Laboratory data

composition, source, linear thermal expansion coefficient [10⁻⁶/K]
"Sn (along c, 78 to 293 K)", experimental, 26
"Nb (Im-3m, bcc, 291 to 1173 K)", experimental, 8